Reported measurements

PtP2 (Pa-3, pyrite type, for Pt-P, 298 K) | lab-measured | bond length 2.401 Å
TiO2 (I41/amd, anatase, shorter of two Ti-O distances, for Ti-O) | lab-measured | bond length 1.937 Å
LiDy(PO3)4 (C2/c, shortest P-O, non-bridging oxygen, for P-O, 298 K) | lab-measured | bond length 1.484 Å
MgO (periclase, cation-oxygen distance, six-fold site mean, for Mg-O) | lab-measured | bond length 2.105 Å
SiC (F-43m, zincblende, for Si-C) | lab-measured | bond length 1.883 Å
NaCl (halite, for Na-Cl) | lab-measured | bond length 2.814 Å
TiO2 (P42/mnm, rutile, average Ti-O distance, for Ti-O) | lab-measured | bond length 1.95 Å
NaB3N2H12 (P63/m, hexagonal, shortest distance, for Na-H) | lab-measured | bond length 2.22 Å
K2Pb2O3 (I213, cubic, for Pb-O) | lab-measured | bond length 2.18 Å
MnB4O7 (mean over BO4 tetrahedra, for B-O) | lab-measured | bond length 1.477 Å
Al2Si2O5(OH)4 (P1, kaolinite, mean over octahedral site Al(4), for Al-O) | lab-measured | bond length 1.91 Å
Zr(SO4)2(H2O)4 (average of eight-fold coordination, for Zr-O) | lab-measured | bond length 2.18 Å
SrRuO3 (Ru-O(2) bond along c, for Ru-O) | lab-measured | bond length 1.9835 Å
HgI2 (yellow, for Hg-I) | lab-measured | bond length 2.62 Å
Pt5P2 (C2/c, Pt5P2 type, for Pt-Pt) | lab-measured | bond length 2.76 Å
CdPo (F-43m, sphalerite (B3), for Cd-Po) | lab-measured | bond length 2.886 Å